Values from experiment

formula, source, piezoelectric coefficient d31 [pC/N]
"PbZn0.3033Nb0.6067Ti0.09O3 (rhombohedral perovskite, transverse, poled along pseudocubic [001], multidomain, 298 K)", measured, -493
"CdSe (hexagonal, point group 6mm)", measured, -3.8
"PbZn0.3067Nb0.6133Ti0.08O3 (perovskite, poled along pseudocubic [111])", measured, -20
"CdSe (6mm, 298 K)", measured, -3.92